Experimental results

| compound | linear thermal expansion coefficient [10⁻⁶/K], measured |
|---|---|
| W (wire) | 4.6 |
| Ca (α, 78 to 90 K) | 15.32 |
| Nb | 8.1 |
| Si (800 K) | 4.1 |